Laboratory data

composition	unit cell (experimental)
YCoAl (P63/mmc, MgZn2 type)	a = 5.39 Å, c = 8.67 Å
Fe2P (Fe2P type)	c = 3.45 Å
LaH2.78 (Fm-3m, BiF3 type)	a = 5.619 Å
KLaSiS4 (monoclinic)	a = 6.57 Å
Au9In4 (γ' (γ-brass type), idealised formula of phase with homogeneity range)	a = 9.82 Å
BaCr6Fe6O19 (P63/mmc, magnetoplumbite, along a)	a = 5.844 Å
Ni6MnO8 (Fm-3m)	a = 8.312 Å
Na2Mg6Si8O22F2 (fluor-magnesio-richterite)	a = 9.929 Å, b = 17.914 Å, c = 5.274 Å
Ag2In2SiS6 (monoclinic)	a = 12.148 Å
BaMnF4 (orthorhombic, setting A2_1am)	a = 6 Å, b = 15.1 Å, c = 4.23 Å
YBiTe3 (R-3m, Bi2Te2S type)	a = 4.46 Å, c = 31.69 Å
Sn14.5In9.5As21.1I8 (clathrate-I)	a = 11.348 Å
CaFeO3 (tetragonal perovskite)	a = 5.325 Å, c = 7.579 Å
KTiO2F (Pm-3m, cubic perovskite)	a = 3.963 Å
CdSe (P63mc, wurtzite, 298 K)	a = 4.298 Å, c = 7.002 Å
BaThO3 (orthorhombically distorted perovskite)	a = 6.345 Å, b = 6.376 Å, c = 8.992 Å